Reported measurements

| composition | static permittivity, experimental |
|---|---|
| ZnO (in the basal plane) | 7.4 |
| KH2PO4 (at 100 kHz, in the basal plane, 298 K) | 44 |
| Ca(In0.5Nb0.5)O3 (ceramic, perovskite, microwave frequency) | 30 |
| K0.5Na0.5NbO3 (film, at 1 kHz, 250 nm sol-gel film on platinized Si, 298 K) | 614 |
| Pb0.85Ca0.11Sr0.04Ti0.96Fe0.04O3 (ceramic, poled at 6 kV/mm, along poling axis, constant stress) | 165 |
| Li3Mg2NbO6 (ceramic, rock-salt type, at microwave frequency) | 17 |
| KH2PO4 (along c, 298 K) | 20 |
| PbSn0.58Ti0.42O3 (ceramic) | 750 |
| NaBr (at 1 kHz, 293 K) | 6.5 |
| Sr(NO3)2 (polycrystal, Sr(NO3)2 structure, 298 K) | 5.2 |
| SrNb2O6 (ceramic, at microwave frequencies) | 20 |
| (Pb(Zn0.3333Nb0.6667)O3)0.92(PbTiO3)0.08 (clamped (constant strain), poled along pseudocubic [001], along c) | 984 |
| Pb2Nb2O7 (ceramic, distorted fluorite, rhombohedral, 77 K) | 245 |
| CuBr (F-43m, sphalerite) | 7.9 |
| CsBr (Pm-3m, CsCl type) | 6.5 |
| Ba2EuSbO6 (Fm-3m, at 1 MHz) | 16 |
| Ba4.158Sr0.042Sm9.2Ti18O54 (ceramic, microwave frequency) | 80 |
| PbSe (from infrared data, 298 K) | 280 |
| Ba0.4La4Ti3.4O13.2 (ceramic, microwave frequency) | 45 |
| KH2PO4 (along a, 298 K) | 42 |
| Ba0.2La4Ti3.2O12.6 (ceramic, at microwave frequencies) | 42 |
| Al2O3 (sapphire, at 10 GHz, along a, 298 K) | 9.3 |
| ZrSiO4 (I41/amd, zircon, in the basal plane) | 13 |
| Ba0.4Na0.2NbO3 (mm2, constant stress, along b) | 242 |
| Ta2O5 (film, CVD, O2 annealed at 700-900 C) | 19 |
| AlPO4 (berlinite, constant stress, in the basal plane) | 4.7 |
| (K0.5Na0.5NbO3)0.948(LiSbO3)0.052 (at 1 kHz) | 1370 |
| FeOOH (α (goethite), 298 K) | 11 |
| BaTiO3 (constant strain (clamped), along c, 298 K) | 60 |
| BaTiO3 (tetragonal, approximate value, along a) | 4000 |
| Ba3ZnTa2O9 (ceramic, at 12 GHz) | 30 |
| SnO2 (P42/mnm, rutile, along c) | 9.6 |